Reported measurements

[lab-measured] ClF2SbF6 (one of two bonds in ClF2+, for Cl-F): bond length = 1.58 Å
[lab-measured] HgNH2Br (cubic, for Hg-Br): bond length = 3.07 Å
[lab-measured] Ru11B8 (Ru11B8 type (oP38), average Ru-B distance, for Ru-B): bond length = 2.18 Å
[lab-measured] CaAl2SiO6 (C2/c, Ca-Tschermaks, C-centered clinopyroxene, mean of 6, M1 site, for Al-O): bond length = 1.947 Å
[lab-measured] Ba2MnTe3 (average, coordination number 7, for Ba-Te): bond length = 3.54 Å
[lab-measured] LiN3 (C2/m, within azide group, for N-N): bond length = 1.16 Å
[lab-measured] Na2Ca2(CO3)3 (Amm2, for Na-O): bond length = 2.34 Å
[lab-measured] PdAs2 (pyrite type, for As-As, 298 K): bond length = 2.426 Å
[lab-measured] Pu (γ, face-centred orthorhombic, for Pu-Pu, 508 K): bond length = 3.026 Å
[lab-measured] Sr (for Sr-Sr, 298 K): bond length = 4.3 Å
[lab-measured] CoSb (P63/mmc, NiAs type, for Co-Co): bond length = 2.58 Å
[lab-measured] Mg2SiO4 (Fd-3m, γ-spinel, mean, octahedral Mg, for Mg-O): bond length = 2.07 Å
[lab-measured] Mg2P4O12 (mean over all PO4 tetrahedra, for P-O): bond length = 1.539 Å
[lab-measured] Ti5Ga4 (P63/mcm, Ga4Ti5 type (hP18), for Ga-Ga): bond length = 2.726 Å
[lab-measured] CaMgSiO4 (mean over SiO4 tetrahedra, for Si-O): bond length = 1.626 Å
[lab-measured] Na (bcc, for Na-Na): bond length = 3.66 Å